Experimental results

| compound | activation energy of diffusion [kJ/mol], measured |
|---|---|
| Ti (β, chemical diffusion, for H, 873 to 1273 K) | 27.7 |
| Be92.1Ni7.9 (polycrystal, for Ni, 1173 to 1373 K) | 188.4 |
| Zn (hexagonal, for Zn, in the basal plane, 513 to 691 K) | 96.3 |
| Mg1.88Fe0.12SiO4 (olivine, chemical diffusion, for Ni, along b, 1422 to 1507 K) | 355 |
| Ag (polycrystal, fine-grained, for Ag, 873 to 1223 K) | 187 |
| Zr (β, low-energy term of two-exponential fit, for Mo, 1173 to 1873 K) | 147 |
| Fe (Im-3m, polycrystal, δ, for Ni, 1748 to 1767 K) | 267.5 |
| SiO2 (amorphous, vitreous, molecular diffusion, for D = D0 T exp(-Q/RT), for Ar) | 111 |
| Fe (for Ag, 1021 to 1161 K) | 288.9 |
| CaCO3 (R-3c, calcite, nominally dry, for O) | 242 |
| In0.51Pd0.49 (polycrystal, for Pd, 1056 to 1270 K) | 207 |
| Al (for Mn, 743 to 929 K) | 208 |
| Cu (for Ni, 1016 to 1349 K) | 237.4 |
| Si (for Si, 1128 to 1448 K) | 448.4 |
| Pr (for Au, 1070 to 1180 K) | 84.1 |
| Be (for Ag, in the basal plane, 929 to 1170 K) | 180.9 |
| Au (polycrystal, for Au) | 189.7 |
| Cu (interdiffusion, dilute limit, for Pt, 1023 to 1348 K) | 233.2 |
| Nb (for S, 1373 to 1773 K) | 306.1 |
| CsCl (for Cs, 630 to 730 K) | 130 |
| SiO2 (β-quartz, 18O tracer, in 0.21 at oxygen, for O, 1143 to 1453 K) | 195 |
| Be (for Al, 1068 to 1356 K) | 168 |
| Cu2O (for In, 1053 to 1323 K) | 103.8 |
| Ni0.9276Ti0.0724 (polycrystal, for Ni, 1202 to 1501 K) | 277.2 |
| Ta (for H, 250 to 373 K) | 13.1 |
| Th (for H, 573 to 1173 K) | 40.82 |
| Nb (for Co) | 295.1 |
| Fe (Im-3m, polycrystal, α, ferromagnetic, for P, 932 to 1057 K) | 332 |
| Fe0.95Mn0.05 (chemical interdiffusion coefficient, for Mn, 1123 to 1573 K) | 250.8 |
| Ca (Im-3m, bcc, for C, 773 to 1073 K) | 97.5 |
| Ni0.94Al0.06 (disordered Ni-rich solid solution, interdiffusion, Boltzmann-Matano, for Al) | 248 |
| Ti (beta, for H, 773 to 1373 K) | 36.9 |